TaNb2HfZrTi (spark-plasma sintered) | lab-measured | superconducting temperature 7.8 K
MgB2 (typical pure samples) | lab-measured | superconducting temperature 39 K